composition & method & unit cell \\
\hline
Mg2CdCl6(H2O)12 (P31c) & experiment & a = 9.981 Å, c = 11.556 Å \\
Kr (Fm-3m, fcc, below -157.39 °C) & experiment & a = 5.81 Å \\
Ce3S4 (I-43d, Th3P4 type) & experiment & a = 8.625 Å \\
Rb2MgC60 (fcc, nominal composition, RbCl by-product present) & experiment & a = 14.425 Å \\
CrB4 & experiment & a = 4.744 Å, b = 5.477 Å, c = 2.866 Å \\
Sn (semiconducting tin, 293 K) & experiment & a = 6.49 Å \\
Ni2MnGa (Fm-3m, austenite) & experiment & a = 5.81 Å \\
Cu2HgSiTe4 (I-42m, stannite, 300 K) & experiment & a = 6.092 Å, c = 11.831 Å \\
Y0.077W0.123Fe0.800 (I4/mmm, ThMn12 type) & experiment & a = 8.513 Å, c = 4.78 Å \\
Fe0.98Rh0.02 (Im-3m, bcc, quenched from 1000 C, annealed 700-800 C) & experiment & a = 2.874 Å \\
Y (P63/mmc, hcp, 298 K) & experiment & a = 3.65 Å, c = 5.73 Å \\
Sc3Si5 (P6/mmm, AlB2 type) & experiment & a = 3.66 Å, c = 3.87 Å \\
Al3Hf (I4/mmm, D022) & experiment & a = 3.893 Å, c = 8.925 Å \\
Ce0.6Gd0.4O0.84F0.16FeAs & experiment & a = 3.964 Å, c = 8.553 Å \\
PtMnSb (F-43m, C1b, slowly cooled from 850 C, ordered) & experiment & a = 6.201 Å \\
La4Cl9I3 (P63/m, powder) & experiment & a = 15.378 Å, c = 4.459 Å \\
NbB2 (P6/mmm, C32) & experiment & a = 3.107 Å, c = 3.282 Å \\
Cd2Ge2O6 (diopside type, B2/b setting, unique axis c) & experiment & a = 10.204 Å, b = 5.385 Å, c = 9.669 Å \\
CeDyPbSi2S8 (trigonal) & experiment & a = 8.922 Å, c = 26.372 Å \\
La0.35Pr0.35Ca0.3MnO3 (film, tetragonally distorted perovskite, perovskite subcell (c/2), strained 60 nm film on LaAlO3) & experiment & c = 3.872 Å \\
GeAsSe (orthorhombic) & experiment & a = 5.062 Å \\
Au2NiZn (Pm-3m, powder, AuCu3 type, quenched from 380 C, low-temperature phase) & experiment & a = 3.883 Å \\
Cd6Y (1/1 approximant, Tsai-type) & experiment & a = 15.482 Å \\
Sc0.6Ho0.4B4 (P4/mbm, 298 K) & experiment & a = 7.033 Å, c = 3.97 Å \\
CaSO4(H2O)2 (gypsum, monoclinic) & experiment & a = 5.68 Å, b = 15.18 Å, c = 6.29 Å \\
VP2 (As2Nb (Ge2Os) type) & experiment & a = 8.464 Å, b = 3.105 Å, c = 7.17 Å \\
NaNbO3 (perovskite, cubic or pseudocubic perovskite cell) & experiment & a = 3.915 Å \\
HfBr4 (Pa-3, cubic) & experiment & a = 10.91 Å \\
ZnGeP2 (I-42d, chalcopyrite, 298 K) & experiment & a = 5.463 Å, c = 10.74 Å \\
Bi2K (Fd-3m, C15) & experiment & a = 9.501 Å \\
CaAl2Si2O8 (P63/mcm, hexagonal) & experiment & a = 5.11 Å, c = 14.73 Å \\
InAlMgO4 (R-3m, (1,1)-type) & experiment & a = 3.296 Å \\